Values from experiment

compound	thermal conductivity (measured) [W/(m K)]
Sr0.52Ba0.48Nb2O6 (along a, 460 K)	2.23
CaO (ceramic, 373 K)	16